Values from experiment

| compound | cohesive energy [kJ/mol], measured |
|---|---|
| Mg (standard atomization enthalpy) | 150 |
| Ag (fcc, standard enthalpy of atomization at 298 K, 298 K) | 284.9 |
| Fe (enthalpy of atomization at 25 C, 298 K) | 406 |
| Pd (heat of sublimation) | 371.9 |
| Li (sublimation enthalpy at 298 K, 298 K) | 161.6 |
| Co (standard enthalpy of atomization, 298 K) | 427 |
| Sr (Fm-3m, fcc, sublimation enthalpy at 298 K, 298 K) | 164.4 |
| Ni (0 K) | 427.7 |
| Se (enthalpy of atomization at 298.15 K, 298.15 K) | 227.1 |
| C (standard enthalpy of atomization at 298 K, 298 K) | 717 |
| Cu (atomization energy) | 337.4 |
| Zr (P63/mmc, hcp, enthalpy of formation of monatomic gas) | 612 |
| Na (atomisation enthalpy at 298 K, 298 K) | 108 |
| Sm (hhc stacking, sublimation enthalpy at 298 K, 298 K) | 206.7 |
| Na (Im-3m, bcc, heat of sublimation) | 108.5 |
| S (standard enthalpy of atomisation, 298 K) | 277 |
| U (sublimation enthalpy at 298.15 K, not 0 K, 298.15 K) | 533 |
| GaAs | 649 |
| Si (atomisation enthalpy at 25 C, 298 K) | 450 |
| Rh (atomisation enthalpy at 298 K, 298 K) | 556 |
| Cd (enthalpy of atomisation, 298 K) | 111 |
| K (atomisation enthalpy at 298 K, 298 K) | 89.2 |
| Cu (Fm-3m, fcc) | 336 |
| B (enthalpy of atomization at room temperature, 298 K) | 563 |